Reported measurements

## U (Cmcm, α, quenched, 900 K)
Experimental results
linear thermal expansion coefficient: 28 10⁻⁶/K

## Au (298 to 523 K)
Experimental results
linear thermal expansion coefficient: 14.5 10⁻⁶/K

## LiF (Fm-3m, rock-salt, bulk value)
Experimental results
linear thermal expansion coefficient: 34.2 10⁻⁶/K

## Cr (373 to 1273 K)
Experimental results
linear thermal expansion coefficient: 9.5 10⁻⁶/K

## KGd(WO4)2 (monoclinic, reported values vary considerably, along c)
Experimental results
linear thermal expansion coefficient: 8.5 10⁻⁶/K

## LaPO4 (P21/c, monazite)
Experimental results
linear thermal expansion coefficient: 10 10⁻⁶/K

## Nb (14 K)
Experimental results
linear thermal expansion coefficient: 0.09 10⁻⁶/K

## BN (polycrystal, hexagonal, pyrolytic BN, textured, along a)
Experimental results
linear thermal expansion coefficient: -2 10⁻⁶/K